Laboratory data

Fe2O3 (near 0 K, from T^3 law, calorimetric) was studied experimentally, and its Debye temperature equals 660 K.

As measured, CO2 (Pa-3, low-temperature limit, calorimetric) is found to have a Debye temperature of 151.8 K.

As measured, YbB6 is found to have a Debye temperature of 274 K.

As measured, Sn (tetragonal, from heat capacity at T near half the Debye temperature, calorimetric) is found to have a Debye temperature of 140 K.

As measured, Au is found to have a Debye temperature of 186 K.

As measured, Ru (hexagonal, approximate) is found to have a Debye temperature of 600 K.

As measured, In (approximate value) is found to have a Debye temperature of 129 K.

As measured, LiTaO3 (R3c, tantalum-rich crystal, elastic) is found to have a Debye temperature of 504 K.

As measured, NbNi2Sn (Heusler) is found to have a Debye temperature of 208 K.

As measured, As is found to have a Debye temperature of 291 K.

KI (Fm-3m, NaCl structure, from Debye-Waller factors, diffraction, 298 K) was studied experimentally, and its Debye temperature equals 117 K.

VSi2 (film, Bloch-Grüneisen fit with parallel resistor, alloy film, resistivity) was studied experimentally, and its Debye temperature equals 550 K.